Experimental results

- NiFeF5(H2O)2 (Fe3+ site, for Fe, 300 K): quadrupole splitting (measured) 0.57 mm/s
- Sn2S3 (ottemannite, Sn2+ site, for Sn, 298 K): quadrupole splitting (measured) 0.95 mm/s